Values from experiment

| formula | cohesive energy [kJ/mol], lab-measured |
|---|---|
| LiH (atomisation enthalpy at 298 K, 298.15 K) | 468 |
| Ca (standard sublimation enthalpy) | 178 |
| In (heat of sublimation) | 241 |
| Si (enthalpy of atomisation) | 450 |
| Cd (enthalpy of atomization from standard state, 298 K) | 112 |
| Cu (enthalpy of atomisation at 298 K, from standard state, 298 K) | 338 |
| Si (enthalpy of atomization from standard state, 298 K) | 456 |
| Nb (atomization enthalpy at 298 K, 298 K) | 721 |
| Ho (0 K) | 303 |
| Cs (bcc, atomisation enthalpy at 298 K, 298 K) | 78 |
| Na (Im-3m, bcc, enthalpy of atomisation) | 107 |
| Tl (heat of sublimation at 25 C, 298 K) | 181 |